K3Rh(NO2)6 | lab-measured | unit cell a = 10.63 Å
TiCl3 (γ, AlCl3 type) | lab-measured | unit cell a = 6.17 Å, b = 10.68 Å, c = 6.26 Å
Li2.8Fe5O8 (powder, rocksalt-type) | lab-measured | unit cell a = 8.39 Å
LuBa2Cu3O7 (average of several reports) | lab-measured | unit cell a = 3.83 Å, b = 3.88 Å, c = 11.63 Å
Pr2Zr3(MoO4)9 (R-3c) | lab-measured | unit cell a = 9.83 Å, c = 58.66 Å
CuTb3SiS7 (hexagonal) | lab-measured | unit cell c = 5.67 Å
K2UF6 (β2) | lab-measured | unit cell a = 6.53 Å, c = 4.04 Å
BaMoO3 (perovskite, cubic or pseudocubic perovskite cell) | lab-measured | unit cell a = 4.04 Å
MgHg2 (I4/mmm, C11b) | lab-measured | unit cell a = 3.83 Å, c = 8.78 Å
Ho5Ir4Si10 (P4/mbm, Sc5Co4Si10 type) | lab-measured | unit cell a = 12.56 Å, c = 4.22 Å
(ZrO2)0.811(Y2O3)0.090(MnO1.33)0.099 (Fm-3m, ceramic, cubic fluorite type, 9.9 mol% MnO1.33 added to 9:1 ZrO2-Y2O3) | lab-measured | unit cell a = 5.12 Å
GdFeB4 (YCrB4 type, 298 K) | lab-measured | unit cell b = 11.5 Å